Values from experiment

In the laboratory, GaAs (F-43m, zinc blende, for Cu, 373 to 873 K) shows an activation energy of diffusion of 12 kcal/mol.
In the laboratory, Te (polycrystal, for Se, 593 to 713 K) shows an activation energy of diffusion of 28.6 kcal/mol.
According to lab measurements, NaCl (pure NaCl, for Na) has an activation energy of diffusion of 41 kcal/mol.
In the laboratory, Fe (α, for C) shows an activation energy of diffusion of 18.1 kcal/mol.
In the laboratory, Co0.799Ni0.201 (for Co, 1118 to 1261 K) shows an activation energy of diffusion of 73.5 kcal/mol.
According to lab measurements, Ag (for Au, 923 to 1223 K) has an activation energy of diffusion of 45.5 kcal/mol.
According to lab measurements, Cu0.55Zn0.45 (Im-3m, polycrystal, β, A2 bcc, for Zn, 909 to 1143 K) has an activation energy of diffusion of 23.3 kcal/mol.
In the laboratory, NiO (interdiffusion coefficient, at Al mole fraction 0.015, for Al) shows an activation energy of diffusion of 44 kcal/mol.
In the laboratory, Ni0.4728Ga0.5272 (polycrystal, for Ni, 1083 to 1384 K) shows an activation energy of diffusion of 45.8 kcal/mol.
In the laboratory, Ti (polycrystal, β, higher-energy term of two, for Cr, 1223 to 1873 K) shows an activation energy of diffusion of 61 kcal/mol.
According to lab measurements, Tl (α, for Tl) has an activation energy of diffusion of 22.7 kcal/mol.
According to lab measurements, Ti (polycrystal, beta, high-energy term of two-exponential fit, for Mn, 1173 to 1873 K) has an activation energy of diffusion of 58 kcal/mol.
According to lab measurements, Ag (infinite dilution, for Pb) has an activation energy of diffusion of 38.1 kcal/mol.
In the laboratory, Ag0.864Cd0.136 (for Ag, 831 to 1123 K) shows an activation energy of diffusion of 40.96 kcal/mol.
In the laboratory, Ti (β, for Nb) shows an activation energy of diffusion of 39.3 kcal/mol.
According to lab measurements, KMg3AlSi3O10(OH)2 (phlogopite, natural phlogopite with 4% annite, hydrothermal conditions, for Ar, 873 to 1173 K) has an activation energy of diffusion of 57.9 kcal/mol.
In the laboratory, Ti (Im-3m, β, for Mn, 1173 to 1523 K) shows an activation energy of diffusion of 33.7 kcal/mol.
According to lab measurements, Cu (approximate value, self-diffusion, for Cu) has an activation energy of diffusion of 46 kcal/mol.
According to lab measurements, Pb (Fm-3m, fcc, for Pb, 423 to 593 K) has an activation energy of diffusion of 25.52 kcal/mol.
According to lab measurements, Ti (polycrystal, β, first of two listed Arrhenius terms, for Nb, 1273 to 1873 K) has an activation energy of diffusion of 39.3 kcal/mol.
In the laboratory, V0.8Nb0.2 (intrinsic diffusion coefficient, for Nb, 1677 to 2023 K) shows an activation energy of diffusion of 61.4 kcal/mol.
In the laboratory, V (self-diffusion, for V) shows an activation energy of diffusion of 64.6 kcal/mol.
In the laboratory, Al (for Al) shows an activation energy of diffusion of 28.75 kcal/mol.
According to lab measurements, Pb (150 C to melting point, for Cd) has an activation energy of diffusion of 21.2 kcal/mol.
In the laboratory, V (high-temperature self-diffusion, for V) shows an activation energy of diffusion of 91.5 kcal/mol.
In the laboratory, Cu0.557Zn0.443 (for Zn, 913 to 1143 K) shows an activation energy of diffusion of 23.3 kcal/mol.
In the laboratory, Fe (polycrystal, α, for Cr, 1048 to 1148 K) shows an activation energy of diffusion of 57.5 kcal/mol.
In the laboratory, FeS (P63/mmc, NiAs type, for Fe, in the basal plane, 623 to 970 K) shows an activation energy of diffusion of 19.2 kcal/mol.
According to lab measurements, SnZn2O4 (spinel, for Sn) has an activation energy of diffusion of 109 kcal/mol.
In the laboratory, Pb (for Ag, 393 to 593 K) shows an activation energy of diffusion of 14.44 kcal/mol.
In the laboratory, Fe (Fm-3m, γ (fcc), dilute, for Cr, 1173 to 1673 K) shows an activation energy of diffusion of 69.7 kcal/mol.
According to lab measurements, Fe0.9872Mn0.0128 (polycrystal, fcc, for Ni) has an activation energy of diffusion of 66.83 kcal/mol.